formula & method & superconducting temperature [K] \\
\hline
NdO0.85FeAs & experiment & 52 \\
B2Pt3Sr0.67 (B2BaPt3 type (hP12)) & experiment & 2.8 \\
NbN & experiment & 14 \\
La1.8Sr0.2CuO4 (onset) & experiment & 36 \\
Nb3Sn (Pm-3n, A15) & experiment & 18 \\
Ta & experiment & 4.3 \\
TmNi2B2C (body-centred tetragonal) & experiment & 11 \\
Re0.5W0.5 (D8_b) & experiment & 5.1 \\
Bi2Sr2CaCu2O8 (80 K phase (2212), zero resistance, grown from Bi:Sr:Ca:Cu = 2.25:2:1:2 starting mixture) & experiment & 83 \\
Nb3Ge (Pm-3n, A15) & experiment & 22 \\
NbSe2 (film, 2H, CVD-grown, 10 layers thick) & experiment & 4.6 \\
Y0.5Pr0.5Ba2Cu3O7 (oxygen content 7-delta) & experiment & 39 \\